Measurements on Re (P63/mmc, hcp) yield a Young's modulus of 462 GPa. By experiment, one obtains for Be (polycrystal, O-30H grade, slight BeO content) a Young's modulus of 303 GPa. By experiment, one obtains for Ca (Fm-3m, fcc (A1), 348 K) a Young's modulus of 19.52 GPa. By experiment, one obtains for Co (P63/mmc, hexagonal close-packed (ε)) a Young's modulus of 209 GPa.